composition & method & resistivity [μΩ cm] \\
\hline
Ni (printed as conductivity) & experiment & 7 \\
Cu3Au (equilibrium atomic order at 150 C; measurement temperature not clearly stated) & experiment & 5.5 \\
Cu0.8926Ni0.1074 (300 K) & experiment & 14 \\
Pt0.442Rh0.558 (annealed) & experiment & 18 \\